PtAs2 (Pa-3, sperrylite) was studied experimentally, and its density equals 10.6 g/cm³. As measured, CaAl2Si4O12(H2O)6 (R-3m, chabazite, natural mineral sample) is found to have a density of 2.05 g/cm³. As measured, NaAlSi2O6 (jadeite) is found to have a density of 3.347 g/cm³. Y (hexagonal) was studied experimentally, and its density equals 4.4689 g/cm³. Mg2SiO4 (forsterite, given as specific gravity) was studied experimentally, and its density equals 3.21 g/cm³. As measured, Al2O3 (R-3c, corundum) is found to have a density of 3.996 g/cm³. As measured, Al2O3 (α) is found to have a density of 3.9 g/cm³. As measured, Cu(NH3)4SO4(H2O) (298 K) is found to have a density of 1.79 g/cm³.